Si2Sb2Te5
Band gap: 0.62 eV

Mg3Al2Si3O12
Band gap: 8.7 eV